Measured properties

According to lab measurements, C (diamond) has a bulk modulus of 460 GPa.